Measured properties

- Ta (mean over 0 to 100 C, 273 to 373 K): heat capacity (measured) 25.3 J/(mol K)
- As: heat capacity (measured) 26.04 J/(mol K)